Experimental results

Al (at 488 nm) by measurement -> refractive index 0.77
GaAs (F-43m, at 1000 nm, zincblende, 298 K) by measurement -> refractive index 3.42
Al (at 200 nm) by measurement -> refractive index 0.11
Ca6Fe2(SO4)2.4(B(OH)4)1.2(OH)12(H2O)25 (P31c, at 589 nm, sturmanite, along c) by measurement -> refractive index 1.505
TiO2 (P42/mnm, at 532 nm, rutile, bulk, along c, 298 K) by measurement -> refractive index 2.9
ZnCO3 (R-3c, at 670.8 nm, smithsonite, along c) by measurement -> refractive index 1.619
SiO2 (at 589 nm, tridymite, synthetic, orthorhombic, middle principal value) by measurement -> refractive index 1.47
HCaAsO4(H2O)3 (at 589 nm, middle principal value) by measurement -> refractive index 1.524
HgS (at 1000 nm, rhombohedral, in the basal plane) by measurement -> refractive index 2.712
SiO2 (amorphous, at 3500 nm, fused silica) by measurement -> refractive index 1.406
MnAl2O4 (at 589 nm, galaxite) by measurement -> refractive index 1.848
Ca2Nb2O7 (at 632.8 nm, greatest principal value) by measurement -> refractive index 2.17